compound	thermal conductivity (lab-measured) [W/(m K)]
Tl0.5Co4Sb11.5Sn0.5 (filled skutterudite, lattice part, 298 K)	2.3
Ni (373 K)	82.8
Cu (purity-limited, conductor copper, 4.2 K)	700
Zr0.5Hf0.5Ni0.8Pd0.2Sn0.99Sb0.01 (half-Heusler, lattice part, approximate, 800 K)	3